{"formula": "TaSi2 (mean up to 950 C, along c)", "source": "measured", "linear thermal expansion coefficient [10⁻⁶/K]": 8.8}
{"formula": "Ni (Fm-3m, fcc, 293 to 373 K)", "source": "measured", "linear thermal expansion coefficient [10⁻⁶/K]": 13.1}